{"formula": "SiC (ceramic, β, sintered with B and C additives, about 98% dense)", "source": "measured", "Young's modulus [GPa]": 372}
{"formula": "Al (tension, approximate or average value)", "source": "measured", "Young's modulus [GPa]": 71}